The bandgap of dilanthanum trisulfide is 2.8 eV. What is the bandgap of La3TaO7? It is 4.6 eV.